Measured properties

composition, source, static permittivity
"Si2N2O (ceramic, at 10 GHz)", measured, 4.8
"SrTiO3 (ceramic, microwave frequency)", measured, 290
"Ba2NaNb5O15 (orthorhombic, at 1.6 kHz, X axis, along a, 298 K)", measured, 238
"Ba0.75Sr0.25TiO3 (film, 80 nm thick film, Pt electrodes)", measured, 320
"LiNbO3 (trigonal, clamped (constant strain), in the basal plane)", measured, 44
"K2SO4 (orthorhombic, static; brachy axis, along a)", measured, 6.09
"Pb(Mg0.2183Nb0.4367Ti0.345)O3 (ceramic, free (constant stress), along poling direction)", measured, 4952
NaNb0.4Ta0.6O3 (ceramic), measured, 1700
"Ba0.6Sr0.4TiO3 (film, 240 nm MOSD film on PtSi, at 1 MHz, 293 K)", measured, 176
"Te (clamped, along c)", measured, 53
"Ge (temperature doubtful, printed as about 20 K)", measured, 15.3
"Pb0.93La0.07(Zr0.65Ti0.35)0.9825O3 (ceramic, dense reference sample)", measured, 1986
Nd2O3, measured, 14.3
"Ba(Zn0.3333Ta0.6667)O3 (ceramic, microwave frequency)", measured, 30
"Ca(Ga0.5Ta0.5)O3 (ceramic, perovskite, microwave frequency)", measured, 25
"TiO2 (P42/mnm, rutile, approximate value, microwave frequencies)", measured, 100
"MgO (film, polycrystalline film by pulsed laser deposition)", measured, 9.67
Cd0.20Hg0.80Te, measured, 17
"Na2WO4 (ceramic, microwave frequency)", measured, 5.6
"La(Co0.5Ti0.5)O3 (P21/c, ceramic, microwave frequency, sintered at 1440 C)", measured, 30
"Li2B4O7 (tetragonal (4mm), along a)", measured, 8.9
"SiC (P63mc, 6H, 100 kHz to 1 MHz, in the basal plane, 298 K)", measured, 9.66
"BaTiO3 (ceramic, poled, free, along poling axis)", measured, 1700
"Si (high resistivity, typical value)", measured, 11.7
"Si3N4 (amorphous, film, approximate value)", measured, 7
"ZrO2 (film, reactively sputtered film)", measured, 20
"Ca0.65Sm0.35Ti0.65Al0.35O3 (ceramic, at microwave frequency)", measured, 41
"Ca(Li0.2833Nb0.5667Sn0.15)O3 (ceramic, microwave frequency, oxygen-deficient O3-δ)", measured, 25
"Pb0.988(Ti0.48Zr0.52)0.976Nb0.024O3 (ceramic, along poling axis, clamped (constant strain), along c)", measured, 830
"Bi2(Zn0.3333Ta0.6667)2O7 (ceramic, monoclinic)", measured, 63.6
"Ba2NaNb5O15 (orthorhombic, at 1 kHz, grown from stoichiometric melt, along c, 298 K)", measured, 40
"Ba2Ti9O20 (microwave dielectric resonator material, undoped)", measured, 34.6